composition, source, band gap [eV]
"GaAs (direct, at the zone centre)", experimental, 1.4
"P (Cmce, black, 0 K)", experimental, 0.3